According to lab measurements, Zr (1073 K) has a thermal conductivity of 24 W/(m K).
According to lab measurements, Zn (77 K) has a thermal conductivity of 138 W/(m K).
According to lab measurements, Cu0.581Ni0.419 (composition converted from weight %, 293.15 K) has a thermal conductivity of 22.7 W/(m K).
In the laboratory, NbBe12 (tetragonal, 1144 K) shows a thermal conductivity of 31 W/(m K).
According to lab measurements, Cu (electronic part, phonon-limited, high-temperature value above Debye temperature) has a thermal conductivity of 385 W/(m K).
According to lab measurements, Ge38Sb8I8 (Pm-3n, type I clathrate, 300 K) has a thermal conductivity of 1.15 W/(m K).
According to lab measurements, Ta4AlC3 (413 MAX phase, 300 K) has a thermal conductivity of 38 W/(m K).
In the laboratory, SiO2 (amorphous, 1473 K) shows a thermal conductivity of 2.1 W/(m K).
According to lab measurements, Fe (Armco iron, 99.75% pure, 100 K) has a thermal conductivity of 95.6 W/(m K).
According to lab measurements, Cd (273 K) has a thermal conductivity of 98 W/(m K).
According to lab measurements, Te (along c, 573.2 K) has a thermal conductivity of 2.4 W/(m K).
In the laboratory, SiO2 (amorphous, 413 K) shows a thermal conductivity of 1.44 W/(m K).
In the laboratory, ZrO2 shows a thermal conductivity of 7.2 W/(m K).
In the laboratory, TiO2 (300 K) shows a thermal conductivity of 6.7 W/(m K).
In the laboratory, Al2O3 (ceramic, sintered, 3-7% porosity, 373 K) shows a thermal conductivity of 28.9 W/(m K).
According to lab measurements, Cu (engineering material) has a thermal conductivity of 385 W/(m K).
According to lab measurements, SiO2 (quartz, along c, 773 K) has a thermal conductivity of 5 W/(m K).
In the laboratory, Sn0.98Se (polycrystal, total, spark plasma sintered macro-sized plates, 823 K) shows a thermal conductivity of 0.42 W/(m K).
In the laboratory, LiCaAlF6 shows a thermal conductivity of 5.5 W/(m K).
According to lab measurements, SiO2 (amorphous, film, PECVD, 32-190 nm thick, 2100 kg/m3, 300 K) has a thermal conductivity of 1.13 W/(m K).
In the laboratory, C (graphite, 293 K) shows a thermal conductivity of 168 W/(m K).
In the laboratory, Fe (RRR 300, smoothed fit to measured data, 100 K) shows a thermal conductivity of 130 W/(m K).
According to lab measurements, Zr (total, at twice the Debye temperature) has a thermal conductivity of 22 W/(m K).
According to lab measurements, W (273 K) has a thermal conductivity of 166.31 W/(m K).